In the laboratory, Al72Pd19.5Mn8.5 (quasicrystal) shows a bulk modulus of 122 GPa.
In the laboratory, AlN shows a bulk modulus of 202 GPa.
In the laboratory, NH4Cl (solid, from single-crystal elastic constants, cubic, 300 K) shows a bulk modulus of 18.2 GPa.
In the laboratory, NdB6 (from elastic constants, 200 K) shows a bulk modulus of 205 GPa.
According to lab measurements, Al2O3 (adiabatic) has a bulk modulus of 252.1 GPa.
According to lab measurements, CuBr (isothermal) has a bulk modulus of 36.2 GPa.
According to lab measurements, SiO2 (amorphous, fused quartz) has a bulk modulus of 36.4 GPa.
In the laboratory, LiCl (isothermal, extrapolated to 0 K) shows a bulk modulus of 37 GPa.